Measured properties

According to lab measurements, HgIn2Te4 (I-4, defect chalcopyrite, 298 K) has a unit cell of a = 6.186 Å, c = 12.37 Å.
In the laboratory, InSb (F-43m, zincblende, approximate, 300 K) shows a unit cell of a = 6.5 Å.
According to lab measurements, Ca3MnSb4O14 (ingersonite) has a unit cell of a = 7.287 Å, c = 17.679 Å.
According to lab measurements, Fe3(PO4)2(H2O)8 (vivianite) has a unit cell of a = 9.99 Å, b = 13.43 Å, c = 4.7 Å.
According to lab measurements, ReS1.6Se0.4 (triclinic cell) has a unit cell of a = 6.517 Å, b = 6.434 Å, c = 6.488 Å.
In the laboratory, Gd (hex) shows a unit cell of a = 3.64 Å.
In the laboratory, Fe0.6Al0.4 (powder, bcc, mechanically alloyed, nanocrystalline, approximate value for all compositions, 298 K) shows a unit cell of a = 2.91 Å.
In the laboratory, CsH3(SeO3)2 (phase I, 298 K) shows a unit cell of a = 9.347 Å, b = 6.54 Å, c = 5.85 Å.
In the laboratory, ZrB12 (fcc) shows a unit cell of a = 7.423 Å.
According to lab measurements, Nb3Ga (arc-melted, annealed) has a unit cell of a = 5.17 Å.
According to lab measurements, SrI2(H2O)6 (P-31m, trigonal) has a unit cell of c = 4.29 Å.
In the laboratory, Pu (δ′, body-centered tetragonal, 738 K) shows a unit cell of a = 3.34 Å, c = 4.44 Å.
According to lab measurements, Ba2SnS5 (orthorhombic) has a unit cell of a = 16.55 Å, b = 11.9 Å, c = 4.38 Å.
According to lab measurements, GdMn0.9Fe0.1O3 (polycrystal, orthorhombic perovskite) has a unit cell of a = 5.319 Å, b = 5.808 Å, c = 7.469 Å.
In the laboratory, Ti2SC (211 MAX phase) shows a unit cell of a = 3.21 Å, c = 11.22 Å.
According to lab measurements, Pa (Im-3m, β, bcc, above 1170 C) has a unit cell of a = 3.81 Å.
In the laboratory, AgVO3 (β) shows a unit cell of a = 18.106 Å, b = 3.579 Å, c = 8.043 Å.
In the laboratory, Cs2Nb4O11 (orthorhombic P2nn) shows a unit cell of a = 10.484 Å, b = 28.898 Å, c = 7.464 Å.
According to lab measurements, NdAl12O18N (hexagonal) has a unit cell of a = 5.564 Å.
According to lab measurements, ErZn3 (powder, YZn3 type) has a unit cell of a = 6.678 Å, b = 4.35 Å, c = 10.024 Å.
According to lab measurements, Ca10(SO4)3(SiO4)3F2 (P63/m, apatite) has a unit cell of a = 9.447 Å, c = 6.938 Å.
In the laboratory, Zn2.33Sb0.67O4 (Fd-3m, spinel) shows a unit cell of a = 8.585 Å.
According to lab measurements, Na1.90Mn(Fe(CN)6)0.99 (monoclinic, contains 10 wt% water) has a unit cell of a = 10.59 Å, b = 7.54 Å, c = 7.34 Å.
In the laboratory, Ge3Li2ZnO8 (ordered spinel) shows a unit cell of a = 8.19 Å.
In the laboratory, HoS (Fm-3m, NaCl type) shows a unit cell of a = 5.457 Å.
According to lab measurements, S (orthorhombic, 298 K) has a unit cell of a = 10.414 Å, c = 24.369 Å.
According to lab measurements, CaMnMg2Fe2(PO4)4(OH)2(H2O)8 (jahnsite, P2/a setting) has a unit cell of a = 14.94 Å, b = 7.14 Å, c = 9.93 Å.
According to lab measurements, Pb15Mg4Nb8Ti3O45 (ceramic, monoclinic Cm perovskite, 298 K) has a unit cell of a = 5.699 Å, b = 5.693 Å, c = 4.03 Å.
In the laboratory, K2HgFe(NO2)6 shows a unit cell of a = 10.22 Å.
According to lab measurements, Cr3B7O13Cl (boracite, 295 K) has a unit cell of a = 12.121 Å.
According to lab measurements, MnAl2(PO4)2(OH)2(H2O)6 (kayrobertsonite, triclinic, 100 K) has a unit cell of a = 10.049 Å, b = 10.205 Å, c = 6.083 Å.
In the laboratory, NiTi (B19') shows a unit cell of c = 4.665 Å.